Experimental results

Ca(VO3)2(H2O)2 (P-1, at 589 nm, metarossite, least principal value) by measurement -> refractive index 1.84
Ca(IO3)2(H2O) (P21/c, at 589 nm, brüggenite, least principal value) by measurement -> refractive index 1.773
CoSO4(H2O)6 (at 589 nm, in the basal plane) by measurement -> refractive index 1.495
AlF3 (film, at 550 nm, wavelength approximate) by measurement -> refractive index 1.38
CaMg0.899Ti0.101Al0.202Si1.798O6 (at 589 nm, clinopyroxene, middle principal value) by measurement -> refractive index 1.697
LiGaO2 (at 500 nm, greatest principal value) by measurement -> refractive index 1.7791
Al2Si2O5(OH)4 (at 589 nm, kaolinite, greatest principal value) by measurement -> refractive index 1.57
CaCO3 (R-3c, at 768 nm, calcite, K alpha line, along c) by measurement -> refractive index 1.4827